Values from experiment

Measurements on Gd2Co14B (4.2 K) yield a saturation magnetisation of 0.3 T.